Laboratory data

## ThSiO4 (I41/amd, α, zircon type (thorite), hydrothermal, post-treated)
Measured results
unit cell: a = 7.135 Å, c = 6.318 Å

## Cr2S3 (β (hR10))
Measured results
unit cell: a = 5.937 Å, c = 16.698 Å

## In10Sn6S21
Measured results
unit cell: a = 15.571 Å, b = 3.842 Å, c = 27.583 Å

## PrOs4B4 (P42/n, NdCo4B4 type)
Measured results
unit cell: a = 7.567 Å, c = 4.002 Å

## Zn (hcp, 298 K)
Measured results
unit cell: a = 2.66 Å, c = 4.94 Å

## PtO2 (α, primitive hexagonal)
Measured results
unit cell: a = 3.08 Å, c = 4.19 Å

## In2GeTe3 (cubic)
Measured results
unit cell: a = 6.06 Å

## Sr9Re3N10 (orthorhombic)
Measured results
unit cell: a = 10.38 Å, b = 7.7 Å, c = 28.62 Å